According to lab measurements, Gd2O3 (monoclinic) has a density of 8.298 g/cm³.

In the laboratory, NiFe2O4 (Fd-3m, inverse spinel) shows a density of 5.368 g/cm³.

According to lab measurements, Ca2Mg5Si8O22(OH)2 (tremolite) has a density of 2.977 g/cm³.

In the laboratory, (NH4)2Fe(SO4)2(H2O)6 (monoclinic) shows a density of 1.86 g/cm³.

According to lab measurements, Mn0.10Ti0.90O (Fm-3m, NaCl type, X-ray, vacancies not counted) has a density of 5.96 g/cm³.

In the laboratory, TiO2 (powder, anatase, pigment, specific gravity) shows a density of 3.9 g/cm³.

According to lab measurements, Ta2N (bulk material, 300 K) has a density of 15.6 g/cm³.

In the laboratory, Na6Mg2SO4(CO3)4 (Fd-3, tychite) shows a density of 2.549 g/cm³.